Experimental results

According to lab measurements, CdTe (donor, for excess Cd) has a defect level below the conduction band of 0.7 kcal/mol.
In the laboratory, ZnTe (donor, for excess Zn) shows a defect level below the conduction band of 5.8 kcal/mol.